- Gd2Co7B3 (P6/mmm): saturation moment per atom (measured) 0.688 μB